Reported measurements

LiNbO3 (R3c, at 650 nm, 0.5 wt% MgO added, along c, 353 K) | experimental | refractive index 2.2
RbCl (at 200 nm) | experimental | refractive index 1.7
Na3AlF6 (film, at 550 nm, evaporated layer) | experimental | refractive index 1.4
KAlSi3O8 (at 589 nm, microcline, least principal value) | experimental | refractive index 1.5
BN (F-43m, sphalerite, far infrared, below TO phonon (static), 298 K) | experimental | refractive index 2.7
MnBePO4(OH) (at 589 nm, vayrynenite, greatest principal value) | experimental | refractive index 1.7
Cd0.88Mn0.12Te (at 800 nm) | experimental | refractive index 2.9
Mg3Si2O5(OH)4 (at 589 nm, antigorite, middle principal value) | experimental | refractive index 1.6
Ca2Zn4Fe8(PO4)9(OH)9(H2O)16 (at 589 nm, jungite) | experimental | refractive index 1.7
K2Al12O19 (at 589 nm, in the basal plane) | experimental | refractive index 1.7
Mg5Al5Si6O21(OH)7 (at 589 nm, pumpellyite, middle principal value) | experimental | refractive index 1.7
Mg2(PO4)F (at 589 nm, wagnerite, middle principal value) | experimental | refractive index 1.6
As2S3 (amorphous, at 1550 nm) | experimental | refractive index 2.4
AlCl3(H2O)6 (at 589 nm, trigonal, in the basal plane) | experimental | refractive index 1.6
KFe(SO4)2(H2O)4 (at 589 nm, goldichite, least principal value) | experimental | refractive index 1.6
BeF2 (amorphous, at 589 nm, glass) | experimental | refractive index 1.3
Zr0.65Y0.6Pr0.1O2.35 (Fm-3m, at 582 nm, cubic fluorite, as grown, before vacuum annealing) | experimental | refractive index 2
Mg(OH)2 (P-3m1, at 589 nm, brucite, in the basal plane) | experimental | refractive index 1.6
CaCO3 (powder, filler pigment) | experimental | refractive index 1.6
Mn2AsO4(OH) (at 589 nm, sarkinite) | experimental | refractive index 1.8
CaF2 (Fm-3m, at 794.8 nm, fluorite, relative to air, 288 K) | experimental | refractive index 1.4
KB5O8(H2O)4 (at 589 nm, greatest principal value) | experimental | refractive index 1.5
SiO2 (at 589 nm, cristobalite, tetragonal, mean refractive index) | experimental | refractive index 1.5
BaCa(CO3)2 (at 589 nm, barytocalcite, greatest principal value) | experimental | refractive index 1.7
Ta2O5 (film, at 550 nm, ion-plated film) | experimental | refractive index 2.2
LiNbO3 (at 1064 nm, congruent melting composition, in the basal plane) | experimental | refractive index 2.2
Cs3BiCl6 (at 589 nm, least principal value) | experimental | refractive index 1.7
(NH4)2SO4 (at 500 nm) | experimental | refractive index 1.5
CaFe3Si2O8(OH) (at 589 nm, ilvaite, approximate, middle principal value) | experimental | refractive index 1.9
BaZrSi3O9 (P-6c2, at 589 nm, bazirite, synthetic, in the basal plane) | experimental | refractive index 1.7
Ge (at 4300 nm) | experimental | refractive index 4
BaFe2TiSi2O9 (P21/m, at 589 nm, bafertisite, least principal value) | experimental | refractive index 1.8